| composition | Grüneisen parameter, measured |
|---|---|
| MgO | 1.39 |
| Be | 1.18 |
| CaF2 (Fm-3m, CaF2 structure, thermodynamic) | 1.68 |
| N2 (P63/mmc, β, 50 K) | 1.84 |
| Li (bcc) | 0.9 |
| HgI2 (tetragonal, using Hill average bulk modulus) | 0.885 |
| MgO (973 K) | 1.384 |
| Ge | 0.7 |
| BiCuSeO (P4/nmm, ZrSiCuAs type) | 1.5 |
| Zn (from cV/beta extrapolated to 0 K) | 1.87 |
| HgI2 (tetragonal, from expansion, Hill bulk modulus and heat capacity, 293 K) | 0.885 |
| Pd (fcc) | 2.23 |
| Zn (hexagonal, anisotropic component, strain parallel to c, along c, 283 K) | 1.98 |
| Mg1.8Fe0.2SiO4 (olivine, 600 K) | 1.16 |
| Fe2SiO4 (300 K) | 1.21 |
| Cs (293 K) | 1.29 |